composition, source, magnetic order
FeTe (bicollinear commensurate order), measured, antiferromagnetic
Yb2Fe14B (tetragonal), measured, ferrimagnetic
NaCrS2 (ferromagnetic layers stacked antiparallel), measured, antiferromagnetic
Mn2SiSe4, measured, antiferromagnetic
"Gd1Yb2Ga0.5Fe4.5O12 (Ia-3d, garnet)", measured, ferrimagnetic
Ni55.4Mn20Ga24.6 (martensite), measured, ferromagnetic
GdAg2Si2, measured, antiferromagnetic
Cr (incommensurate sinusoidal spin density wave), measured, antiferromagnetic
DyMn2O5, measured, antiferromagnetic
"Cr2O3 (α, corundum)", measured, antiferromagnetic
BaFe18O27, measured, ferrimagnetic
BaCoZnFe16O27 (W-type hexaferrite), measured, ferrimagnetic
"Sr2IrO4 (I41/acd, K2NiF4-related, tetragonal, canted Ir moments, zero field)", measured, antiferromagnetic
"CrI3 (monoclinic stacking, bilayer, A-type (antiferromagnetic between layers))", measured, antiferromagnetic
"FeO (rhombohedral, nonstoichiometric Fe_xO)", measured, antiferromagnetic
EuIn3, measured, antiferromagnetic
"NaOsO3 (Pnma, GdFeO3 type perovskite, G-type, spins along c)", measured, antiferromagnetic
YbNi4P2, measured, ferromagnetic
Cd2Os2O7, measured, antiferromagnetic
GdCd, measured, ferromagnetic
Bi0.18Ca0.82MnO3 (charge-ordered insulating ground state), measured, antiferromagnetic
"Sm (R-3m, Sm-type (nine-layer))", measured, antiferromagnetic
Ho (conical), measured, ferromagnetic
GdNi2Fe2B, measured, ferrimagnetic
"FeTe0.85 (itinerant, spin density wave)", measured, antiferromagnetic
GdMn2O5, measured, antiferromagnetic
TiBr2 (CdI2 type), measured, antiferromagnetic
"Cr (static spin density wave along [100], low temperature)", measured, antiferromagnetic
Dy, measured, ferromagnetic
GdH2 (fcc), measured, antiferromagnetic
"GdNiC2 (Amm2, CeNiC2 type)", measured, antiferromagnetic
GdAlO3, measured, antiferromagnetic